Vanadium(V) oxide's band gap is 2.24 eV. Zn3Pb3TeV2O14 ($E_g$ = 3.68 eV) is a wide-gap material. What is the band gap of Ga5V2? It has none, as it is a metal. Pb2V2Se2O11 possesses a band gap of 2.39 eV.